Measured properties

According to lab measurements, Cd (293 K) has a thermal conductivity of 93.5 W/(m K).
According to lab measurements, Al (99.5% Al, 293 K) has a thermal conductivity of 221 W/(m K).